| formula | refractive index, measured |
|---|---|
| CdTe (ceramic, at 3000 nm, hot pressed) | 2.695 |
| NH4SCN (at 589 nm, greatest principal value) | 1.696 |
| GeO2 (amorphous, at 589 nm, glass) | 1.607 |
| H2O (P63/mmc, at 650 nm, ice Ih, 253 K) | 1.3085 |
| Si3N4 (at 589 nm, α, greatest principal value) | 2.11 |
| NaBSi3O8 (P-1, at 589 nm, reedmergnerite, greatest principal value) | 1.573 |
| LiF (at 640 nm, 298 K) | 1.3912 |
| BeF2 (at 590 nm, thin-film databook value) | 1.33 |
| MnSn(BO3)2 (at 589 nm, least principal value) | 1.757 |
| NiO (in the visible, 298 K) | 2.38 |
| Na2ZrSi6O12(OH)6 (Pbcn, at 589 nm, hydroterskite, natural crystal, Zr site partly Ti, Fe, Nb; Na-deficient, least principal value) | 1.562 |
| Cu (at 4000 nm) | 1.87 |
| ZnS (F-43m, at 550 nm, zincblende, mean refractive index) | 2.37 |
| MnSO4(H2O)2 (at 589 nm) | 1.518 |
| MnCO3 (R-3c, at 589 nm, rhodochrosite, greatest principal value) | 1.816 |
| Ca2B6O11(H2O)5 (at 687 nm, colemanite, least principal value) | 1.5823 |